Researchers measured InAs (at 619.9 nm, derived from ellipsometric n and k, 300 K) and found that its reflectance is 37 %. When Al (film, at 500 nm, evaporated) is measured, the reflectance is 90.4 %. When As4S5 (at 625 nm, uzonite, R1, polished section) is measured, the reflectance is 19.4 %. When Co (at 4000 nm, polished, near-normal incidence) is measured, the reflectance is 80.7 %. When Al (at 563.5 nm) is measured, the reflectance is 92 %. Researchers measured PbHgCu3BiSe5 (at 700 nm, petrovicite, R1, polished section) and found that its reflectance is 44.8 %. When Ni9BiTeS8 (P4/mmm, at 650 nm, tellurohauchecornite, R2, higher value of anisotropic polished section) is measured, the reflectance is 51.9 %. When MnS (at 590 nm, mean reflectance) is measured, the reflectance is 21 %. When CaF2 (Fm-3m, at 35000 nm, fluorite, polished surface) is measured, the reflectance is 93 %. When Ti (at 700 nm) is measured, the reflectance is 61.5 %. When Pt (at 9000 nm, electrolytic, polished) is measured, the reflectance is 95.4 %. Researchers measured HgS (at 370 nm, cinnabar, mean over grains, unpolarised light, polished ore section) and found that its reflectance is 32.1 %. When Cu2S (at 400 nm, chalcocite, mean over polished natural grains, unpolarised) is measured, the reflectance is 33.2 %. Researchers measured CdTe (at 1550 nm) and found that its reflectance is 22 %. When Fe3O4 (at 546 nm, magnetite) is measured, the reflectance is 20.8 %. When Fe2O3 (maghemite, approximate, visible light) is measured, the reflectance is 26 %. Researchers measured Cu3Se2 (at 546 nm, umangite, Re' (extraordinary, section not necessarily parallel to c), in air, polished section) and found that its reflectance is 15.9 %. Researchers measured AgPb4Sb4S10 (at 420 nm, zoubekite, R2, anisotropic section) and found that its reflectance is 44.3 %. When TlCl (at 83000 nm, residual-ray band) is measured, the reflectance is 74 %. Researchers measured CuSe (at 650 nm, klockmannite, R'e, apparent extraordinary ray, may be oblique to c, along c) and found that its reflectance is 32 %. Researchers measured Ta (at 700 nm, polished surface, 293 K) and found that its reflectance is 55 %. Researchers measured Cu7Hg6 (at 420 nm, kolymite) and found that its reflectance is 59 %. Researchers measured Cu3Se2 (at 546 nm, umangite, R'e, apparent extraordinary ray, may be oblique to c, along c) and found that its reflectance is 16 %. Researchers measured AsS (P21/c, at 640 nm, realgar, polished section) and found that its reflectance is 18.8 %. Researchers measured InSb (at 54600 nm, pure, reststrahlen maximum, 298 K) and found that its reflectance is 83 %. Researchers measured Pd6.5Ag0.5Pb4 (P3121, at 589 nm, norilskite, Re' (partly extraordinary), natural mineral) and found that its reflectance is 53.5 %. Researchers measured Ni (at 700 nm) and found that its reflectance is 67.8 %. Researchers measured Pb21Sb23S55Cl (at 400 nm, dadsonite, R2, higher of two polarised values) and found that its reflectance is 46.6 %. When Ag (film, at 1000 nm) is measured, the reflectance is 98.9 %. When Cu26Fe4Ge4S32 (at 700 nm, germanite, natural mineral, polished section) is measured, the reflectance is 25.4 %. When KBr (at 77600 nm, reststrahlen peak maximum, 298 K) is measured, the reflectance is 80 %. Researchers measured FeCr2S4 (Fd-3m, at 400 nm, daubréelite) and found that its reflectance is 33.3 %.